Values from experiment

When PbO (massicot (β), approximate value) is measured, the band gap is 2.8 eV.

Researchers measured ZnO0.3S0.7 (film) and found that its band gap is 3.0 eV.

Researchers measured Al2O3 (film, ALD film on GaAs, O 1s energy loss) and found that its band gap is 6.67 eV.

When ZnGeP2 (I-42d, chalcopyrite, direct, 0 K) is measured, the band gap is 2.2 eV.

When InSb (F-43m, zincblende, direct, approximate, 77 K) is measured, the band gap is 0.23 eV.

When Si (amorphous, film, hydrogenated amorphous silicon (a-Si:H), 300 K) is measured, the band gap is 1.72 eV.

When Fe2O3 (α) is measured, the band gap is 2.0 eV.

When Ba4Si3Se9Br2 (hexagonal) is measured, the band gap is 2.96 eV.

When Se (hexagonal) is measured, the band gap is 1.77 eV.

When CuI (approximate) is measured, the band gap is 3.0 eV.

When AlN (direct) is measured, the band gap is 6.0 eV.

When LaMnO3 (approximate value, photoelectron spectroscopy) is measured, the band gap is 1.3 eV.

Researchers measured Ag2BaSnS4 (orthorhombic) and found that its band gap is 1.77 eV.

Researchers measured Sb2S3 (Pnma, direct, 298 K) and found that its band gap is 1.78 eV.

Researchers measured ZnSiP2 (I-42d, chalcopyrite, pseudodirect, possibly indirect, 298 K) and found that its band gap is 2.07 eV.

Researchers measured CaGa2S4 (Fddd, orthorhombic) and found that its band gap is 4.2 eV.

When Na2Ga2SiS6 (orthorhombic) is measured, the band gap is 3.93 eV.

Researchers measured GaP (F-43m, zincblende, 298 K) and found that its band gap is 2.23 eV.

When Mg0.52Zn0.48O (P63mc, film, wurtzite) is measured, the band gap is 4.5 eV.

Researchers measured Ba4Ge2PbSe8Br2 and found that its band gap is 1.95 eV.

Researchers measured AlN (F-43m, zinc blende, indirect) and found that its band gap is 5.34 eV.

Researchers measured KCl (Fm-3m, NaCl type) and found that its band gap is 8.5 eV.

Researchers measured InSb (0 K) and found that its band gap is 0.24 eV.

When NaBr (film, absorption shoulder assigned to onset of band-to-band transitions, optical absorption) is measured, the band gap is 7.7 eV.